Measured properties

CsCl | experimental | heat of fusion 20.4 kJ/mol
Cr | experimental | heat of fusion 20 kJ/mol
BiI3 | experimental | heat of fusion 39 kJ/mol
Mg (P63/mmc, hcp) | experimental | heat of fusion 8.48 kJ/mol
Cu2S | experimental | heat of fusion 12.8 kJ/mol
Ca | experimental | heat of fusion 9.1 kJ/mol
K2SO4 | experimental | heat of fusion 35.48 kJ/mol
V | experimental | heat of fusion 20.8 kJ/mol